Values from experiment

Researchers measured CdTe (direct, optical) and found that its band gap is 1.48 eV.
When SiC (P63mc, 4H, indirect, exciton energy gap, free-exciton binding energy not added, low temperature, optical absorption and luminescence) is measured, the band gap is 3.27 eV.